Values from experiment

Fe by measurement -> cohesive energy 418 kJ/mol
Cd (enthalpy of atomization) by measurement -> cohesive energy 113 kJ/mol
Si (heat of atomization) by measurement -> cohesive energy 456 kJ/mol
S (sublimation enthalpy to atoms at 298 K, 298 K) by measurement -> cohesive energy 277 kJ/mol
Mg (P63/mmc, hcp, sublimation enthalpy) by measurement -> cohesive energy 148 kJ/mol
Zr (heat of sublimation) by measurement -> cohesive energy 610 kJ/mol
K (standard atomization enthalpy) by measurement -> cohesive energy 90 kJ/mol
Nb (standard enthalpy of atomisation) by measurement -> cohesive energy 726 kJ/mol
Yb (enthalpy of atomisation at 298 K, 298.15 K) by measurement -> cohesive energy 152.3 kJ/mol
C (Fd-3m, diamond) by measurement -> cohesive energy 711.76 kJ/mol
C (atomization enthalpy of standard state, 298 K) by measurement -> cohesive energy 716.7 kJ/mol
Mo (enthalpy of atomization at 298 K, 298 K) by measurement -> cohesive energy 651 kJ/mol
Sn (grey, atomisation enthalpy) by measurement -> cohesive energy 302 kJ/mol
Tl (0 K) by measurement -> cohesive energy 182.8 kJ/mol
Cu (standard sublimation enthalpy) by measurement -> cohesive energy 340 kJ/mol
Sm (atomization enthalpy of standard state, 298 K) by measurement -> cohesive energy 206.7 kJ/mol
Eu (atomization enthalpy at 298 K, 298 K) by measurement -> cohesive energy 175.3 kJ/mol
LiCl (298 K) by measurement -> cohesive energy 689.66 kJ/mol
W (atomisation enthalpy at 298 K, from standard state, 298 K) by measurement -> cohesive energy 849.8 kJ/mol
Kr (solid) by measurement -> cohesive energy 11.7 kJ/mol
Au (approximate, from sublimation enthalpy) by measurement -> cohesive energy 368 kJ/mol
B (α, enthalpy of atomisation at 298 K, 298.15 K) by measurement -> cohesive energy 562.7 kJ/mol
Co (standard enthalpy of atomisation, 298 K) by measurement -> cohesive energy 428 kJ/mol
Cr (sublimation enthalpy at 298 K, 298 K) by measurement -> cohesive energy 397.5 kJ/mol